Measured properties

## DyP (Fm-3m, NaCl type)
Measured results
Curie-Weiss temperature: 8 K

## NdZn2 (Imma, KHg2 type)
Measured results
Curie-Weiss temperature: 28 K

## Pb0.92Mn0.08Se (Fm-3m, NaCl type, Curie-Weiss fit 300-650 K)
Measured results
Curie-Weiss temperature: 20 K

## Eu2P2O7
Measured results
Curie-Weiss temperature: -3 K

## Mn3Ge2
Measured results
Curie-Weiss temperature: 339 K

## KCrF4 (polycrystal, α, Curie-Weiss fit above 250 K)
Measured results
Curie-Weiss temperature: -75 K

## CeCd11 (BaHg11 type)
Measured results
Curie-Weiss temperature: -55 K

## Tm3Ni7B2 (P63/mmc)
Measured results
Curie-Weiss temperature: -1 K

## Eu0.95Gd0.05Se (3.9e+19 carriers per cm³)
Measured results
Curie-Weiss temperature: 35 K

## CeIn3 (bulk, Curie-Weiss fit with temperature-independent term)
Measured results
Curie-Weiss temperature: -55 K

## Tb (P63/mmc, α (hcp), polycrystal or directional average)
Measured results
Curie-Weiss temperature: 224 K

## CuSO4K2SO4(H2O)6 (mean susceptibility, fit above 14 K)
Measured results
Curie-Weiss temperature: -0.3 K